Values from experiment

Task: give the experimental result for CdTe (acceptor, Al on Cd sites, tentative assignment, for Cd vacancy-2Al complex).
Answer: defect level above the valence band 52.1 meV

Task: give the experimental result for In0.53Ga0.47As (shallow acceptor, for Zn).
Answer: defect level above the valence band 28 meV

Task: give the experimental result for SiC (P63mc, 6H, acceptor, k1 or k2 site (Si site), for Al).
Answer: defect level above the valence band 248.5 meV

Task: give the experimental result for GaN (acceptor, Ga site, for Mg).
Answer: defect level above the valence band 220 meV

Q: What defect level above the valence band has been measured for GaSb (doubly ionizable acceptor, second ionization state, for native lattice defect, 2 K)?
A: 102 meV.

Task: give the experimental result for GaN (acceptor, for Mg).
Answer: defect level above the valence band 170 meV

Q: What defect level above the valence band has been measured for Ge (substitutional acceptor, 0/-, for Ga)?
A: 11.3 meV.

Q: What defect level above the valence band has been measured for GaAs (acceptor, substitutional on Ga site, optically determined, for Mn)?
A: 113 meV.

Task: give the experimental result for Ge (acceptor, substitutional, at liquid-helium temperature, for Ga).
Answer: defect level above the valence band 11.1 meV

Q: What defect level above the valence band has been measured for GaP (acceptor, for Ge)?
A: 257 meV.

Task: give the experimental result for CuInSe2 (film, acceptor, Fe2+ on In site, tentative assignment, for Fe).
Answer: defect level above the valence band 420 meV

Q: What defect level above the valence band has been measured for Ge (acceptor, ionization of neutral Be; D-peak energy plus calculated 2.53 meV, for Be, 4.2 K)?
A: 24.3 meV.

Q: What defect level above the valence band has been measured for ZnSe (acceptor, depends on assumed Coulomb energy, for Na)?
A: 128 meV.

Task: give the experimental result for GaAs (acceptor, for Si, 20 K).
Answer: defect level above the valence band 34.8 meV

Q: What defect level above the valence band has been measured for InP (F-43m, zincblende, deep acceptor, for Ge)?
A: 210 meV.

Task: give the experimental result for ZnO (film, acceptor, p-type film grown by plasma-assisted MOCVD, for N).
Answer: defect level above the valence band 180 meV